Reported measurements

Researchers measured ZnFeF5(H2O)7 (Fe3+ in FeF5(OH2) octahedra, for Fe, 297 K) and found that its quadrupole splitting is 0.589 mm/s.
When Al2O3 (corundum, Fe3+ dopant in Al2O3, for Fe) is measured, the quadrupole splitting is 0.54 mm/s.
Researchers measured CaMg2.3Al0.7Fe0.1Al2.7Si1.2O10(OH)2 (mica, octahedral Fe2+, 30% of area, for Fe, 298 K) and found that its quadrupole splitting is 2.34 mm/s.
When FeF3 (for Fe, 298 K) is measured, the quadrupole splitting is 0.04 mm/s.
Researchers measured KFeF3 (for Fe, 4.2 K) and found that its quadrupole splitting is 2 mm/s.
When Gd2Fe14B (16k1 site, for Fe, 298 K) is measured, the quadrupole splitting is 0.13 mm/s.
Researchers measured SrFe12O19 (P63/mmc, powder, magnetoplumbite, 12k site, for Fe, 298 K) and found that its quadrupole splitting is 0.39 mm/s.
Researchers measured AuCl3 (for Au, 4.2 K) and found that its quadrupole splitting is 0.75 mm/s.